[lab-measured] Ni93Ga7 (polycrystal, longitudinal (parallel to field), as cast, 298 K): saturation magnetostriction = -10 10⁻⁶
[lab-measured] Fe81.3Ga18.7 (value is (3/2) lambda100, not lambda100, along [100], 298 K): saturation magnetostriction = 395 10⁻⁶
[lab-measured] GdFe2 (Laves, 298 K): saturation magnetostriction = 39 10⁻⁶
[lab-measured] Li0.5Fe2.5O4 (along [100], 298 K): saturation magnetostriction = -29 10⁻⁶
[lab-measured] Fe85Ga15 (polycrystal, [001]-textured, directionally solidified, along texture direction, along [100]): saturation magnetostriction = 170 10⁻⁶
[lab-measured] Ni3Mn (ordered, along [100], 298 K): saturation magnetostriction = -3.7 10⁻⁶
[lab-measured] Mn0.85Fe2.15O4 (along [111], 300 K): saturation magnetostriction = 16 10⁻⁶
[lab-measured] Fe80P16C3B1 (amorphous): saturation magnetostriction = 29 10⁻⁶
[lab-measured] NiFe2O4 (Fd-3m, polycrystal, inverse spinel, 298 K): saturation magnetostriction = -25 10⁻⁶
[lab-measured] CoFe2O4 (Fd-3m, spinel, along [100], 298 K): saturation magnetostriction = -650 10⁻⁶
[lab-measured] Yb3Fe5O12 (along [100], 298 K): saturation magnetostriction = 1 10⁻⁶
[lab-measured] Fe0.612Ni0.388: saturation magnetostriction = 25 10⁻⁶
[lab-measured] Fe75.9Ga24.1 (value is (3/2) lambda100, not lambda100, along [100], 298 K): saturation magnetostriction = 270 10⁻⁶
[lab-measured] Fe0.87Ga0.13 (along [100], 298 K): saturation magnetostriction = 153 10⁻⁶
[lab-measured] Co0.23Fe0.77 (approximate composition, typical value, along [111]): saturation magnetostriction = 8 10⁻⁶
[lab-measured] Fe0.942Si0.058 (polycrystal, 3 wt% Si, 25 um ribbon): saturation magnetostriction = 3 10⁻⁶